LaB6 (CaB6 type) by measurement -> resistivity 15 μΩ cm